{"formula": "SiO2 (amorphous, mean from 0 °C, 273.15 to 323.15 K)", "source": "measured", "linear thermal expansion coefficient [10⁻⁶/K]": 0.44}
{"formula": "CaCO3 (calcite, along c, 273 to 373 K)", "source": "measured", "linear thermal expansion coefficient [10⁻⁶/K]": 26}
{"formula": "WSi2 (polycrystal, 298 to 1273 K)", "source": "measured", "linear thermal expansion coefficient [10⁻⁶/K]": 8.2}
{"formula": "Al (typical value, moderate temperatures)", "source": "measured", "linear thermal expansion coefficient [10⁻⁶/K]": 25}
{"formula": "UO2 (293 to 993 K)", "source": "measured", "linear thermal expansion coefficient [10⁻⁶/K]": 12}
{"formula": "C (graphite, overall, not along one axis, 293 K)", "source": "measured", "linear thermal expansion coefficient [10⁻⁶/K]": 7.8}
{"formula": "Al2O3 (in the basal plane, 273 to 1000 K)", "source": "measured", "linear thermal expansion coefficient [10⁻⁶/K]": 7.5}
{"formula": "Pt (Fm-3m, fcc, 773 K)", "source": "measured", "linear thermal expansion coefficient [10⁻⁶/K]": 9.6}
{"formula": "Ru (P63/mmc, hexagonal close packed, 298 to 873 K)", "source": "measured", "linear thermal expansion coefficient [10⁻⁶/K]": 8}
{"formula": "BeO (ceramic, sintered, specific gravity 2.90, 298 to 1273 K)", "source": "measured", "linear thermal expansion coefficient [10⁻⁶/K]": 8.8}
{"formula": "Na (Im-3m, bcc, 293.15 K)", "source": "measured", "linear thermal expansion coefficient [10⁻⁶/K]": 71}
{"formula": "Zr (polycrystal, 293 to 673 K)", "source": "measured", "linear thermal expansion coefficient [10⁻⁶/K]": 6.1}
{"formula": "BeO (ceramic, mean up to 200 C)", "source": "measured", "linear thermal expansion coefficient [10⁻⁶/K]": 7}
{"formula": "Ir (100 K)", "source": "measured", "linear thermal expansion coefficient [10⁻⁶/K]": 4.1}
{"formula": "ZrN0.77 (93 to 300 K)", "source": "measured", "linear thermal expansion coefficient [10⁻⁶/K]": 4.6}
{"formula": "SiC (discontinuous crystalline fibre, 0.2 um diameter)", "source": "measured", "linear thermal expansion coefficient [10⁻⁶/K]": 4.3}
{"formula": "Al2O3 (mean, 293 to 973 K)", "source": "measured", "linear thermal expansion coefficient [10⁻⁶/K]": 8}
{"formula": "NiAl (Pm-3m, B2, 873 K)", "source": "measured", "linear thermal expansion coefficient [10⁻⁶/K]": 13}
{"formula": "MgO (ceramic, approximate value, 173 K)", "source": "measured", "linear thermal expansion coefficient [10⁻⁶/K]": 6}
{"formula": "SiO2 (crystalline, in the basal plane)", "source": "measured", "linear thermal expansion coefficient [10⁻⁶/K]": 13}
{"formula": "Y (along c, 293 K)", "source": "measured", "linear thermal expansion coefficient [10⁻⁶/K]": 19}
{"formula": "Au (100 K)", "source": "measured", "linear thermal expansion coefficient [10⁻⁶/K]": 12}
{"formula": "SiO2 (amorphous)", "source": "measured", "linear thermal expansion coefficient [10⁻⁶/K]": 0.56}
{"formula": "WC (ceramic)", "source": "measured", "linear thermal expansion coefficient [10⁻⁶/K]": 3.4}